Values from experiment

composition, source, vacancy formation energy [kcal/mol]
Ag, measured, 23